Laboratory data

According to lab measurements, Ti (P63/mmc, hcp, 293 K) has a unit cell of a = 2.95 Å.
According to lab measurements, Ca (cubic) has a unit cell of a = 5.58 Å.
According to lab measurements, PuAl3 (hexagonal) has a unit cell of a = 6.08 Å, c = 14.4 Å.
In the laboratory, CuTeO3(H2O)2 (teineite) shows a unit cell of a = 6.63 Å, b = 9.6 Å, c = 7.43 Å.
In the laboratory, S (monoclinic, S8 rings, 376 K) shows a unit cell of a = 11.04 Å, b = 10.98 Å, c = 10.92 Å.
According to lab measurements, ZnCr2S4 (Fd-3m, kalininite, spinel, natural mineral with minor Cu, V and Sb) has a unit cell of a = 10 Å.
According to lab measurements, La2CuO4 (orthorhombic, 298 K) has a unit cell of a = 5.35 Å, b = 5.4 Å, c = 13.15 Å.
According to lab measurements, Mg1.65Fe0.7Ti0.65O4 (Fd-3m, polycrystal, spinel, slowly cooled) has a unit cell of a = 8.43 Å.
According to lab measurements, Al (Fm-3m, fcc) has a unit cell of a = 4.04 Å.
According to lab measurements, MnSi1.7361 (Nowotny chimney-ladder, incommensurate, 298 K) has a unit cell of a = 5.53 Å.
In the laboratory, NiMnSb (Heusler) shows a unit cell of a = 5.92 Å.
According to lab measurements, ZnTm2S4 (olivine type, along b) has a unit cell of b = 7.73 Å.